Experimental results

Sr (3p3/2, for Sr) was studied experimentally, and its core-level binding energy equals 269 eV.
Ga (3p1/2, for Ga) was studied experimentally, and its core-level binding energy equals 106.5 eV.
As measured, FeS2 (2p3/2, for Fe) is found to have a core-level binding energy of 707.4 eV.
B2O3 (1s, for B) was studied experimentally, and its core-level binding energy equals 193.3 eV.
As measured, SiO2 (quartz, 1s, for O, 298 K) is found to have a core-level binding energy of 533 eV.
Sr (4p, for Sr) was studied experimentally, and its core-level binding energy equals 20 eV.
BN (powder, hexagonal, 1s, B-N component, approximate, for B) was studied experimentally, and its core-level binding energy equals 190.5 eV.
As measured, FeS1.32Se0.11 (powder, Se 3d, Se2- component, lower-energy peak of two, for Se) is found to have a core-level binding energy of 55.2 eV.
As measured, MnO2 (film, 2p3/2, fitted component of mixed oxide on Mn-implanted Ti, for Mn) is found to have a core-level binding energy of 642.5 eV.
HfO2 (film, 1s, lattice oxygen (O-Hf) component, 800 sccm oxygen flow, for O) was studied experimentally, and its core-level binding energy equals 530.33 eV.
As measured, LiCl (1s, relative to vacuum level, for Li) is found to have a core-level binding energy of 62.7 eV.
Cs2O (O 1s, for O) was studied experimentally, and its core-level binding energy equals 529.4 eV.
As measured, LaFeO3 (powder, rhombohedral perovskite, 1s, lattice oxygen, for O) is found to have a core-level binding energy of 529 eV.
As measured, La0.8K0.2MnO3 (powder, Mn 2p3/2, for Mn) is found to have a core-level binding energy of 641.8 eV.
As measured, RbF (3d3/2, for Rb) is found to have a core-level binding energy of 112.3 eV.
As measured, ZrCo (3d5/2, relative to Fermi level, for Zr) is found to have a core-level binding energy of 179.1 eV.
As measured, K (3p3/2, relative to Fermi level, for K) is found to have a core-level binding energy of 18.3 eV.
MoO2 (3d5/2, for Mo) was studied experimentally, and its core-level binding energy equals 229.6 eV.
As measured, Li2SO4 (S 2p, for S) is found to have a core-level binding energy of 169.4 eV.
HgS (4f7/2, for Hg) was studied experimentally, and its core-level binding energy equals 100.8 eV.
SiC (P63mc, film, 9.2e+18 carriers per cm³, 6H, C 1s, at interface under thin Au film, n-type, referenced to Au 4f7/2 at 84.0 eV, for C) was studied experimentally, and its core-level binding energy equals 283.06 eV.
Eu (4d, relative to vacuum level, for Eu) was studied experimentally, and its core-level binding energy equals 131.2 eV.
C3N4 (powder, graphitic (g-C3N4), 1s, pyridinic N component; adventitious C 1s at 284.6 eV, for N) was studied experimentally, and its core-level binding energy equals 398.3 eV.
As measured, PdO (1s, referenced to adventitious C 1s at 284.9 eV, for O) is found to have a core-level binding energy of 530.1 eV.